Reported measurements

compound, source, unit cell
"SiC (6H, 298 K)", experimental, "a = 3.08 Å, c = 15.12 Å"
"Cu2ZnGeTe4 (reported as stannite, Cu/Zn disorder likely)", experimental, a = 5.999 Å
"ThSb2 (P4/nmm, Fe2As type)", experimental, "a = 4.35 Å, c = 9.17 Å"
"Gd5Ge2Si1.54Sn0.46 (powder, Gd5Si4 type, orthorhombic type I, 100 K)", experimental, "a = 7.538 Å, b = 14.842 Å, c = 7.824 Å"